## CePt5 (P6/mmm, CaCu5 type)
Lab-measured results
magnetic order: antiferromagnetic

## Fe3GeTe2 (film, two-dimensional layer)
Lab-measured results
magnetic order: ferromagnetic